- SbBr3 (at 589 nm, anisotropic crystal): refractive index (measured) 1.74
- SiC (at 589 nm, hexagonal, in the basal plane, 300 K): refractive index (measured) 2.648